{"formula": "TiO2 (film, Ti 2p3/2, surface oxide component on TiN film, C 1s at 284.8 eV, for Ti)", "source": "experimental", "core-level binding energy [eV]": 458.4}